{"formula": "Bi2MoO6 (γ, koechlinite)", "source": "experimental", "unit cell": "c = 5.49 Å"}
{"formula": "Mn1.13Ni1.03Fe0.23Ge0.61 (P63/mmc, polycrystal, Ni2In type, 298 K)", "source": "experimental", "unit cell": "a = 4.152 Å, c = 5.406 Å"}
{"formula": "NaCr(SiO3)2 (diopside)", "source": "experimental", "unit cell": "a = 9.55 Å, b = 8.712 Å, c = 5.273 Å"}
{"formula": "Ca5Pb5(OH)2(PO4)6 (H5_7 type)", "source": "experimental", "unit cell": "a = 9.62 Å, c = 7.08 Å"}
{"formula": "Ni12P5 (I4/m, LT, Ni12P5 type, annealed at 1050 C, with Ni2P)", "source": "experimental", "unit cell": "a = 8.647 Å"}
{"formula": "Ag8SnSe6 (orthorhombic)", "source": "experimental", "unit cell": "c = 11.047 Å"}
{"formula": "HfSSe (P-3m1, CdI2 type)", "source": "experimental", "unit cell": "a = 3.694 Å"}
{"formula": "FeTe2 (orthorhombic)", "source": "experimental", "unit cell": "b = 6.273 Å, c = 3.857 Å"}
{"formula": "CaCO3 (P63/mmc, vaterite)", "source": "experimental", "unit cell": "a = 7.135 Å, c = 16.98 Å"}
{"formula": "Ta2GaC (MAX phase)", "source": "experimental", "unit cell": "a = 3.1 Å, c = 13.57 Å"}
{"formula": "Nb (bcc, 298 K)", "source": "experimental", "unit cell": "a = 3.301 Å"}
{"formula": "BaTiO3 (perovskite, cubic or pseudocubic cell)", "source": "experimental", "unit cell": "a = 3.98 Å"}
{"formula": "LiEuO2 (β, orthorhombic)", "source": "experimental", "unit cell": "a = 11.405 Å, b = 5.335 Å, c = 3.471 Å"}
{"formula": "Mn3.1Hg0.9N (perovskite type)", "source": "experimental", "unit cell": "a = 4.069 Å"}
{"formula": "Sr3.1Ca5.9Bi0.4Y0.3Pb0.3Cu16.7O29 ((M2Cu2O3)5(CuO2)7 type)", "source": "experimental", "unit cell": "a = 11.32 Å, b = 12.75 Å, c = 19.49 Å"}
{"formula": "Ce(HPO4)2(H2O)1.85 (powder, triclinic cell)", "source": "experimental", "unit cell": "a = 18.361 Å, b = 7.566 Å, c = 9.69 Å"}